Reported measurements

| compound | bulk modulus [GPa], experimental |
|---|---|
| Ti2O3 (R-3c, corundum, isothermal) | 186 |
| Ti4AlN3 | 185 |